Laboratory data

Task: give the experimental result for Ca10(Pt3As8)(Fe2As2)5.
Answer: magnetic order antiferromagnetic

Q: What magnetic order has been measured for Mn3Sn (P63/mmc, hexagonal, helical below 270 K)?
A: antiferromagnetic.

Q: What magnetic order has been measured for Fe2RhS4 (Fd-3m, spinel)?
A: ferrimagnetic.

Q: What magnetic order has been measured for NdCu3Fe4O12 (Im-3, A-site-ordered quadruple perovskite)?
A: antiferromagnetic.

Task: give the experimental result for Fe2O3 (R-3c, α, hematite, corundum type, canted).
Answer: magnetic order antiferromagnetic

Task: give the experimental result for NaNiF3.
Answer: magnetic order antiferromagnetic

Q: What magnetic order has been measured for BiFeO3 (spin-modulated structure)?
A: antiferromagnetic.

Q: What magnetic order has been measured for La0.7Ce0.3MnO3?
A: ferromagnetic.

Task: give the experimental result for KCoF3 (perovskite, G-type).
Answer: magnetic order antiferromagnetic

Task: give the experimental result for MnOOH (manganite).
Answer: magnetic order antiferromagnetic

Q: What magnetic order has been measured for Co70Mn6B24 (amorphous)?
A: ferromagnetic.

Task: give the experimental result for CrTe2 (P-3m1, monolayer, 1T).
Answer: magnetic order ferromagnetic

Task: give the experimental result for Fe7S8 (C2/c, monoclinic pyrrhotite).
Answer: magnetic order ferrimagnetic

Task: give the experimental result for Fe3Si (Fm-3m, DO3, atomically ordered).
Answer: magnetic order ferromagnetic

Q: What magnetic order has been measured for LaMnO3 (Pnma, orthorhombic, noncollinear, weak ferromagnetic moment)?
A: antiferromagnetic.

Q: What magnetic order has been measured for FeCl2 (metamagnet, ferromagnetic planes coupled antiferromagnetically, zero field)?
A: antiferromagnetic.

Task: give the experimental result for Sr2CuO2Cl2.
Answer: magnetic order antiferromagnetic

Task: give the experimental result for DyIr2Si2 (I4/mmm, ThCr2Si2 type).
Answer: magnetic order antiferromagnetic

Q: What magnetic order has been measured for Fe2O3 (α, below Morin transition)?
A: antiferromagnetic.

Q: What magnetic order has been measured for YbMnO3 (P63cm, hexagonal)?
A: antiferromagnetic.

Q: What magnetic order has been measured for Tb0.32(Fe0.45Co0.55)0.68 (amorphous, film)?
A: ferrimagnetic.

Q: What magnetic order has been measured for ErNi2B2C (body-centred tetragonal)?
A: antiferromagnetic.

Task: give the experimental result for NaFe(MoO4)2.
Answer: magnetic order antiferromagnetic

Task: give the experimental result for YbCrO3 (Pnma, orthorhombically distorted perovskite, canted Cr spins, weak ferromagnetic component along a).
Answer: magnetic order antiferromagnetic